formula	band gap (lab-measured) [eV]
CdTe (film, electrodeposited)	1.5